- Ti (polycrystal, commercially pure, 298 K): Young's modulus (measured) 104 GPa
- Au0.690Pd0.310 (polycrystal, annealed and quenched, 298 K): Young's modulus (measured) 118 GPa
- Nb (polycrystal, bcc, 99.97 wt%, recrystallized): Young's modulus (measured) 103 GPa
- MgF2: Young's modulus (measured) 110 GPa
- Ni3Al (γ', polycrystalline average): Young's modulus (measured) 201 GPa
- Ni (polycrystal, fcc): Young's modulus (measured) 205 GPa
- TiN: Young's modulus (measured) 350 GPa
- Al2O3 (sapphire): Young's modulus (measured) 420.6 GPa